The band-gap energy is 0.32 eV for iron tetraphosphide (FeP4), 0.53 eV for copper iron disulfide, 0.6 eV for FeAsSe and 1.6 eV for KBiFe2O5.